Reported measurements

Task: give the experimental result for Si (diamond, 298 K).
Answer: heat capacity 19 J/(mol K)

Task: give the experimental result for FeO (298 K).
Answer: heat capacity 48.1 J/(mol K)

Task: give the experimental result for BaF2 (293.1 K).
Answer: heat capacity 70.8 J/(mol K)

Task: give the experimental result for Ce2(SO4)3 (298 K).
Answer: heat capacity 270.3 J/(mol K)

Task: give the experimental result for Fe(OH)3 (298 K).
Answer: heat capacity 102 J/(mol K)

Task: give the experimental result for Pb (288 K).
Answer: heat capacity 25.95 J/(mol K)

Task: give the experimental result for Zr (P63/mmc, α (hcp)).
Answer: heat capacity 25 J/(mol K)

Task: give the experimental result for GaAs (F-43m).
Answer: heat capacity 50 J/(mol K)